NiBr2 | experimental | Néel temperature 52 K
Gd0.69Sc0.31 | experimental | Néel temperature 150 K
RbVF3 (Pm-3m, cubic perovskite) | experimental | Néel temperature 130 K
CoI2 (P-3m1, CdI2 type) | experimental | Néel temperature 12 K